Measured properties

- Fe (standard conditions): heat capacity (experimental) 25.9 J/(mol K)
- SnF2 (298.15 K): heat capacity (experimental) 72.4 J/(mol K)
- C (diamond, 298.15 K): heat capacity (experimental) 6.109 J/(mol K)
- Co2SiO4 (Pnma, olivine, 298 K): heat capacity (experimental) 134 J/(mol K)
- Fe: heat capacity (experimental) 25.18 J/(mol K)
- Au (Fm-3m, fcc (A1), 298 K): heat capacity (experimental) 25.41 J/(mol K)
- CdO (298 K): heat capacity (experimental) 42.97 J/(mol K)
- Pb3(AsO4)2 (mean over range, previously fused, 286 to 370 K): heat capacity (experimental) 274 J/(mol K)